Experiment gives LiC6 (stage 1) a unit cell of c = 3.706 Å.